{"formula": "Ir", "source": "lab-measured", "density [g/cm³]": 23}